Reported measurements

Researchers measured CaNdAlO4 (at 10 GHz, along c, 300 K) and found that its static permittivity is 18.

When Li2O (polycrystal, 298 K) is measured, the static permittivity is 8.8.